As measured, Si3N4 (amorphous, film, RF sputtered) is found to have a breakdown field of 1 MV/cm.
Si (Fd-3m, diamond) was studied experimentally, and its breakdown field equals 0.2 MV/cm.
Ta2O5 (film, wet anodized) was studied experimentally, and its breakdown field equals 6 MV/cm.
As measured, Si3N4 (amorphous, film, approximate, varies with process) is found to have a breakdown field of 10 MV/cm.
Si (approximate critical field for avalanche in pn junction) was studied experimentally, and its breakdown field equals 0.3 MV/cm.
SiO2 (amorphous, film, thermally grown oxide) was studied experimentally, and its breakdown field equals 10 MV/cm.
SiO2 (amorphous, fused silica, AC at 100 Hz) was studied experimentally, and its breakdown field equals 0.36 MV/cm.
Al2O3 (film, evaporated, 1.5 um thick) was studied experimentally, and its breakdown field equals 0.3 MV/cm.
As measured, SiC (P63mc, 4H, approximate critical field) is found to have a breakdown field of 2 MV/cm.
SiO2 (amorphous, film, 27 nm thermal gate oxide in MOS structure, shielded CF4/Ar plasma-jet-cleaned Si, averaged) was studied experimentally, and its breakdown field equals 9.2 MV/cm.
Ta2O5 (film) was studied experimentally, and its breakdown field equals 5 MV/cm.
NaCl (at 1060 nm, optical breakdown, 1.06 um laser, 10 ps pulse) was studied experimentally, and its breakdown field equals 20 MV/cm.
SrBi2Ta2O9 (film, ferroelectric memory device film, typical thickness 800 nm) was studied experimentally, and its breakdown field equals 3.8 MV/cm.
C (film, diamond, boron-doped CVD layer, Schottky diode in reverse bias) was studied experimentally, and its breakdown field equals 3.1 MV/cm.
KAl2(AlSi3O10)(OH)2 (muscovite, 0.015 mm thick mica sheet) was studied experimentally, and its breakdown field equals 1.465 MV/cm.
Ta2O5 (film, 16 nm ECR-PECVD film on p-Si, as-deposited, physical breakdown) was studied experimentally, and its breakdown field equals 4.3 MV/cm.
As measured, Si3N4 (amorphous, film, PECVD film, hydrogenated) is found to have a breakdown field of 4 MV/cm.
As measured, Si3N4 (amorphous, film, gate dielectric, approximate) is found to have a breakdown field of 10 MV/cm.
As measured, ThO2 (film, RF sputtered) is found to have a breakdown field of 1 MV/cm.
MgO (film, forward bias, 100 nm film grown with ECR oxygen plasma on n-GaN, defined at 5 mA/cm2) was studied experimentally, and its breakdown field equals 1.2 MV/cm.
SrTiO3 (film, 643 nm sputtered film on Pt/STO) was studied experimentally, and its breakdown field equals 4.26 MV/cm.
As measured, Si3N4 (amorphous, film, high-temperature CVD at 900 C) is found to have a breakdown field of 10 MV/cm.
SiO2 (amorphous, film, approximate, high-quality deposited film) was studied experimentally, and its breakdown field equals 8 MV/cm.
As measured, KI (d.c., 298 K) is found to have a breakdown field of 0.57 MV/cm.